Measured properties

When V2O3 (R-3c, α-Al2O3 type (trigonal), from Hill average moduli, elastic, 298 K) is measured, the Debye temperature is 625.2 K.